Laboratory data

- K2Mn(IO3)6 (powder, 294 K): density (measured) 4.7 g/cm³
- NiTi (high-temperature phase, Nitinol, near-equiatomic): density (measured) 6.5 g/cm³